Si (p-type, with Al) by measurement -> Schottky barrier for holes 0.7 eV
Si (amorphous, film, hydrogenated a-Si:H, slightly B-doped p-type, approximate value, diode quality factor 1.32, with Yb) by measurement -> Schottky barrier for holes 0.97 eV
Si ((100) face, p-type, epitaxial (100), 6-fold interface, partial 1x2 reconstruction, with NiSi2) by measurement -> Schottky barrier for holes 0.73 eV
SiC (P63mc, (0001) face, 6H, p-type, with Cs) by measurement -> Schottky barrier for holes 2.28 eV